Measured properties

Experiment gives Np (Im-3m, γ (bcc), 873 K) a density of 18.08 g/cm³.
Experiments find that Ca (alpha, fcc) has a density of 1.57 g/cm³.
Experiments find that Fe (99.97% pure, 293 K) has a density of 7.87 g/cm³.
Experiment gives Ca3Cr2(SiO4)3 (Ia-3d, uvarovite garnet) a density of 3.75 g/cm³.
Experiments find that La3Ge1.48Se7 (hexagonal, calculated from X-ray cell) has a density of 5.839 g/cm³.
Experiments find that MnCO3 (rhodochrosite, specific gravity) has a density of 3.7 g/cm³.
Experiments find that Nb3Al2N (cubic, X-ray density from lattice parameter) has a density of 6.61 g/cm³.
Experiments find that CaZn(OH)(AsO4) (P212121, austinite) has a density of 4.323 g/cm³.
Experiments find that CI4 has a density of 4.34 g/cm³.
Experiment gives K (initial density of shock-wave samples) a density of 0.862 g/cm³.
Experiment gives Ca2B5SiO9(OH)5 (howlite) a density of 2.6 g/cm³.
Experiments find that SbSI (Pnma, 308 K) has a density of 5.33 g/cm³.
Experiments find that Ba3Mn2Fe24O41 (Z-type, X-ray density) has a density of 5.33 g/cm³.
Experiment gives MnAl2O4 (cubic) a density of 4.12 g/cm³.
Experiment gives Zn3(PO4)2(H2O)4 (hopeite) a density of 3 g/cm³.
Experiments find that Cr2GaN (211 MAX phase, theoretical density from lattice parameters) has a density of 6.82 g/cm³.
Experiments find that PbF2 (298 K) has a density of 8.445 g/cm³.
Experiments find that H6TeO6 has a density of 3.07 g/cm³.
Experiment gives Pb6Bi2Se9 (orthorhombic, X-ray density) a density of 8.1 g/cm³.
Experiment gives BiPO4 (P21/m) a density of 6.323 g/cm³.
Experiments find that CaMg(CO3)2 (R-3, dolomite, specific gravity of mineral) has a density of 2.85 g/cm³.
Experiment gives CaAl2Si2O8 (anorthite, 293 K) a density of 2.77 g/cm³.
Experiments find that BaZnBi2 (I4/mmm, SrZnBi2 type, X-ray density) has a density of 7.98 g/cm³.
Experiments find that W (wire) has a density of 19.3 g/cm³.